Experimental results

- As2O5 (P4122, high-temperature tetragonal): unit cell (measured) a = 8.577 Å, c = 4.637 Å
- La0.25Y1.75O3 (powder, cubic yttria, as-prepared nanocrystalline powder, from (222) peak): unit cell (measured) a = 10.658 Å
- Bi2O3 (α, pseudo-orthorhombic cell, Z = 8, 298 K): unit cell (measured) a = 8.166 Å, b = 13.827 Å, c = 5.85 Å
- (NH4)(UO2)(SeO3)(HSeO3) (P21/n setting): unit cell (measured) a = 8.348 Å, b = 10.326 Å, c = 9.929 Å
- FePuC2 (tetragonal): unit cell (measured) a = 4.952 Å, c = 7.463 Å
- Al (fcc): unit cell (measured) a = 4.1 Å
- BiI3 (R-3, rhombohedral, layered): unit cell (measured) c = 20.73 Å
- NaLi(NH2BH3)2 (triclinic): unit cell (measured) a = 5.02 Å, b = 7.12 Å, c = 8.92 Å
- Hf5Al3 (P63/mcm, Mn5Si3 type, oxygen-stabilised): unit cell (measured) a = 8.066 Å
- CeHoPbSi2S8 (trigonal): unit cell (measured) c = 26.356 Å
- CoGeF6(H2O)6 (R-3m, doubled a axis, 2 x 9.78): unit cell (measured) a = 19.55 Å
- Ti11Sb8: unit cell (measured) b = 5.6 Å